Experimental results

| composition | unit cell, lab-measured |
|---|---|
| XeF3(SbF6) (monoclinic) | a = 5.394 Å, b = 15.559 Å, c = 8.782 Å |